When Sb (polycrystal, cast electrolytic, 196 K) is measured, the thermal conductivity is 26 W/(m K).
When ZrB2 (ceramic, hot-pressed at 1800 °C, no additive, 473 K) is measured, the thermal conductivity is 55 W/(m K).
When Zn (373 K) is measured, the thermal conductivity is 105 W/(m K).
When Ni (Fm-3m, 200 K) is measured, the thermal conductivity is 106 W/(m K).
Researchers measured SiC (ceramic, 1673 K) and found that its thermal conductivity is 54 W/(m K).
When Mo (bcc, 773 K) is measured, the thermal conductivity is 123 W/(m K).
Researchers measured C (graphene, 2 layers thick, in the basal plane) and found that its thermal conductivity is 2800 W/(m K).
Researchers measured Al6Si2O13 (ceramic, mullite, dense ceramic, 1673 K) and found that its thermal conductivity is 3.9 W/(m K).
Researchers measured Al2O3 (in the basal plane, 573 K) and found that its thermal conductivity is 16 W/(m K).
Researchers measured CoGa2O4 (spinel, 298 K) and found that its thermal conductivity is 13 W/(m K).
Researchers measured Os and found that its thermal conductivity is 92 W/(m K).
Researchers measured Pb (293 K) and found that its thermal conductivity is 35 W/(m K).
Researchers measured WS2 (film, CVD, 2 layers, approximate, in the basal plane, 300 K) and found that its thermal conductivity is 53 W/(m K).
Researchers measured Ni0.689Fe0.311 (298 K) and found that its thermal conductivity is 29 W/(m K).